Experimental results

LaMnO3 (Pnma, orthorhombic, for Mn, 4.2 K) by measurement -> ordered moment 3.7 μB
CoCl2 (R-3m, CdCl2 type, for Co) by measurement -> ordered moment 3 μB
TbCuGe2 (Cmcm, CeNiSi2 type, for Tb) by measurement -> ordered moment 8.82 μB
Mn3Zn0.93N (polycrystal, antiperovskite, M_NTE phase, for Mn, 120 K) by measurement -> ordered moment 2.875 μB
YBa2Cu3O6.18 (P4/mmm, Cu2+ site only, for Cu) by measurement -> ordered moment 0.44 μB
KFeS2 (C2/c, moment 13 deg from chain axis, for Fe) by measurement -> ordered moment 2.43 μB
Fe0.501Ni0.499 (fcc, for Ni) by measurement -> ordered moment 0.67 μB
Y2Co7B3 (P6/mmm, Co 6i1 site, for Co) by measurement -> ordered moment 0.5 μB
ZrFe2 (Fd-3m, MgCu2 type, for Fe) by measurement -> ordered moment 1.56 μB
CsCuCl3 (hexagonal, for Cu, 4.2 K) by measurement -> ordered moment 0.58 μB
NaCu2O2 (powder, Cu2+ site, helimagnetic state, for Cu) by measurement -> ordered moment 0.56 μB
Sr2CuO2Cl2 (for Cu) by measurement -> ordered moment 0.34 μB
CoO (form factor extrapolated to zero wavevector, for Co) by measurement -> ordered moment 3.35 μB
YBa2Cu3O6.15 (for Cu) by measurement -> ordered moment 0.5 μB
Pd2MnIn (ordered, for Mn) by measurement -> ordered moment 4.3 μB
BaFe2As2 (for Fe) by measurement -> ordered moment 0.87 μB